Task: give the experimental result for Al2O3 (extrinsic, Ti-doped, mobility enthalpy, Al vacancies assumed carriers, for Al).
Answer: activation energy of ionic conduction 3.78 eV

Task: give the experimental result for Zr0.85Ca0.15O1.85 (Fm-3m, fluorite, from log conductivity against 1/T, for O, 973 to 1998 K).
Answer: activation energy of ionic conduction 1.26 eV

Q: What activation energy of ionic conduction has been measured for SiO2 (amorphous, film, from ion drift mobility, steam-grown oxide on Si, for Na, 363 to 498 K)?
A: 0.62 eV.

Task: give the experimental result for La0.95Sr0.05Ga0.9Mg0.1O2.925 (monoclinic, from log(sigma T) vs 1/T, normal to pseudocubic [001], oxygen content nominal (3-delta), for O).
Answer: activation energy of ionic conduction 1 eV

Q: What activation energy of ionic conduction has been measured for Li3.25Ge0.25P0.75S4 (for Li)?
A: 0.21 eV.

Task: give the experimental result for Li3N (doped with 1% H, for Li).
Answer: activation energy of ionic conduction 0.2 eV

Q: What activation energy of ionic conduction has been measured for Li2SO4 (polycrystal, α, for Li, 848 to 1133 K)?
A: 0.36 eV.

Q: What activation energy of ionic conduction has been measured for SiO2 (amorphous, film, drift mobility of mobile ions in thermal oxide, for Na)?
A: 0.66 eV.

Task: give the experimental result for Bi2Fe4O9 (mullite type, approximate, from modulus peak, mobile ion not identified, 473 to 1073 K).
Answer: activation energy of ionic conduction 1.3 eV

Q: What activation energy of ionic conduction has been measured for Li6BaLa2Ta2O12 (film, garnet, PLD film on MgO(100), for Li)?
A: 0.42 eV.

Q: What activation energy of ionic conduction has been measured for LiNaSO4 (bcc, high-temperature phase, from sigma*T, Li and Na both mobile)?
A: 0.41 eV.

Q: What activation energy of ionic conduction has been measured for Bi2V0.9Cu0.1O5.35 (for O)?
A: 0.47 eV.

Task: give the experimental result for NaCl (Fm-3m, NaCl structure, from conductivity times T, 623 to 793 K).
Answer: activation energy of ionic conduction 0.83 eV

Task: give the experimental result for KNO3 (above 130 C transition, along c, 403 to 438 K).
Answer: activation energy of ionic conduction 0.8 eV

Task: give the experimental result for Zr0.85Y0.15O1.925 (Fm-3m, for O).
Answer: activation energy of ionic conduction 0.8 eV

Task: give the experimental result for SrZr0.9Sc0.1O3 (proton conduction, nominal oxygen content (oxygen deficient), for H).
Answer: activation energy of ionic conduction 0.59 eV